Values from experiment

compound, source, refractive index
"InF3 (at 589 nm, trigonal)", lab-measured, 1.5